| composition | unit cell, experimental |
|---|---|
| CsMnCl3 (CsMnCl3-I, rhombohedral) | a = 7.288 Å, c = 27.44 Å |
| CaTiO3 (orthorhombic perovskite) | a = 5.38 Å, b = 5.44 Å, c = 7.64 Å |
| Hf (α, hcp) | a = 3.19 Å |
| Al2(OH)4SO4(H2O)5 (meta-aluminite) | a = 7.93 Å, b = 16.879 Å, c = 7.353 Å |
| NaBrO3 (gamma-irradiated to 5.11 Mrad) | a = 6.707 Å |
| Cu2ZnSiS4 (orthorhombic) | b = 6.398 Å |
| BaAu3.16Ge0.84 (I4/mmm, ThCr2Si2 type) | a = 4.65 Å, c = 10.56 Å |
| AlB12 (β, indexed as tetragonal cell, 300 K) | c = 5.09 Å |
| SnS (film, herzenbergite, Sn/S ratio 1.03, made at 400 C, Pbnm setting) | a = 4.324 Å, b = 11.219 Å, c = 3.986 Å |
| Tm(OH)3 (hexagonal) | a = 6.21 Å, c = 3.49 Å |
| CdGa2S4 (tetragonal chalcopyrite type, grown by chemical vapor deposition) | a = 5.546 Å, c = 10.161 Å |
| Mg2Si2O6 (enstatite, P21/c, synthetic) | a = 9.605 Å, b = 8.813 Å, c = 5.166 Å |